Values from experiment

formula	melting point (measured) [°C]
MnP (CoP type)	1147
Cs2S (orthorhombic)	520
Fe2SiO4	1220
Ru	2347
Yb3Sn2S7 (orthorhombic, incongruent)	877
Na2SO4 (hexagonal)	884
CsI	641
PuS (Fm-3m, NaCl type)	2350
Cr2O3	2275
CaBr2(H2O)6 (hexagonal crystal)	38.2
LiPr(SO4)2 (incongruent)	720
PBr5	108
Cu2HgSiTe4 (tetragonal, congruent)	625
CdCl2 (CdCl2 type)	568
CaCr2O4	2100
NpF6 (triple point at 758 Torr)	55.759
K2CoF4	858
CrS (approximate)	1565
Na2HPO4(H2O)12	35.2
MnO (manganosite)	1780
CuCN	473
COS	-139
CsThCl5	490
TiC (Fm-3m, NaCl type)	3000
TbB6 (cubic, CsCl type)	2340
Cu3As	830
LaSe (Fm-3m, NaCl type)	1980
KMnBr3 (incongruent)	385
ReF5 (orthorhombic)	48
(PNBr2)3 (orthorhombic)	192
Pd0.44Ni0.56 (congruent, approximate)	1237
NH4HF2 (orthorhombic, F5_8)	126